Si ((0/+) transition, at Si(111)-SiO2 interface, for Pb centre (Si dangling bond)) was studied experimentally, and its defect level above the valence band equals 0.3 eV.
As measured, Ge (double acceptor, first ionization level, for Fe) is found to have a defect level above the valence band of 0.34 eV.
As measured, ZnS (single donor (0/+), for Cr) is found to have a defect level above the valence band of 1 eV.
Si (charge transition (+/0), 20 MeV Br ion irradiated, approximate, for divacancy) was studied experimentally, and its defect level above the valence band equals 0.2 eV.
InSb (shallow acceptor, for Mn) was studied experimentally, and its defect level above the valence band equals 0.009 eV.
As measured, Ge (acceptor, second level (Zn--), for Zn) is found to have a defect level above the valence band of 0.09 eV.
CdS (acceptor, Cd site, for Cu) was studied experimentally, and its defect level above the valence band equals 1 eV.
GaN (film, hole trap, acceptor, C on N site, MOCVD-grown, for C) was studied experimentally, and its defect level above the valence band equals 0.86 eV.
Si (double donor, interstitial Hf, doped in the melt, for Hf) was studied experimentally, and its defect level above the valence band equals 0.32 eV.
As measured, Ge (acceptor, singly ionized level (Cu-), for Cu) is found to have a defect level above the valence band of 0.044 eV.
As measured, Ge (excitation energy in p-type detector material, for Au) is found to have a defect level above the valence band of 0.16 eV.
As measured, Si (donor, interstitial, after irradiation, for Al) is found to have a defect level above the valence band of 0.17 eV.
As measured, Si (donor, (0/+), metastable, for interstitial carbon-substitutional phosphorus pair) is found to have a defect level above the valence band of 0.48 eV.
As measured, GaAs (acceptor, second level (-/=), Ga site, for Cu) is found to have a defect level above the valence band of 0.45 eV.
GaAs (acceptor, low doping, for Zn) was studied experimentally, and its defect level above the valence band equals 0.031 eV.
As measured, GaAs (double acceptor, first ionisation level, for Cu) is found to have a defect level above the valence band of 0.15 eV.